Measured properties

Be (P63/mmc, hcp α, 99.1% pure, 373 K) | experimental | elastic constant C33 345.7 GPa
BaSO4 (barite, 298 K) | experimental | elastic constant C33 105 GPa
NH4H2PO4 (KDP type) | experimental | elastic constant C33 34.02 GPa
Pr (P63/mmc, α, double close-packed hexagonal, 300 K) | experimental | elastic constant C33 57.4 GPa
Al2SiO5 (sillimanite) | experimental | elastic constant C33 388.4 GPa
Cd (P63/mmc, hcp, 298 K) | experimental | elastic constant C33 51.1 GPa
Sn (I41/amd, β (body-centered tetragonal)) | experimental | elastic constant C33 90.7 GPa
CaCO3 (R-3c, calcite, 300 K) | experimental | elastic constant C33 85.57 GPa
Gd (hexagonal, 298 K) | experimental | elastic constant C33 71.9 GPa
La3Ga5SiO14 (P321, langasite, 293 K) | experimental | elastic constant C33 258.9 GPa
KH2PO4 (293 K) | experimental | elastic constant C33 56.2 GPa
Hg (solid, 83 K) | experimental | elastic constant C33 50.5 GPa
Pb(Mg0.2333Nb0.4667Ti0.3)O3 | experimental | elastic constant C33 120 GPa
BaTiO3 (tetragonal, 298 K) | experimental | elastic constant C33 164.86 GPa
CaAl2Si2O8 (anorthite, treated as monoclinic, 298 K) | experimental | elastic constant C33 156 GPa
Al2O3 (sapphire, synthetic, 293 K) | experimental | elastic constant C33 498.1 GPa
Mn2SiO4 (olivine, 298 K) | experimental | elastic constant C33 206.8 GPa
KAl3Si3O10(OH)2 (muscovite, 298 K) | experimental | elastic constant C33 59 GPa
MnF2 (P42/mnm, rutile) | experimental | elastic constant C33 167.6 GPa